{"formula": "NaMn(H2PO3)3(H2O) (Pbca, shortest of six, for Na-O)", "source": "lab-measured", "bond length [Å]": 2.332}
{"formula": "Mg (P63/mmc, hcp, listed as at melting point, for Mg-Mg)", "source": "lab-measured", "bond length [Å]": 3.2}
{"formula": "BN (h-BN, for B-N)", "source": "lab-measured", "bond length [Å]": 1.45}
{"formula": "Pd17Se15 (Pm-3m, palladseite, shortest Pd-Pd distance, for Pd-Pd)", "source": "lab-measured", "bond length [Å]": 2.78}
{"formula": "Au (fcc, for Au-Au)", "source": "lab-measured", "bond length [Å]": 2.886}
{"formula": "DyCo2Si2 (I4/mmm, ThCr2Si2 type, for Co-Si)", "source": "lab-measured", "bond length [Å]": 2.277}
{"formula": "SO3 (β (asbestos), terminal oxygen, for S-O)", "source": "lab-measured", "bond length [Å]": 1.41}
{"formula": "RuAs2 (Pnnm, powder, marcasite, anion pair, for As-As)", "source": "lab-measured", "bond length [Å]": 2.475}